Measured properties

| compound | Young's modulus [GPa], measured |
|---|---|
| GaAs | 117 |
| Co79Al10W11 (Pm-3m, L12, Hill average of measured single-crystal constants, 5 K) | 260 |
| Sc2O3 (ceramic, transparent, low porosity) | 241.24 |
| Ti0.61Nb0.39 (polycrystal, sub-size tensile sample, 300 K) | 82 |